Researchers measured Eu (4s, for Eu) and found that its core-level binding energy is 360 eV.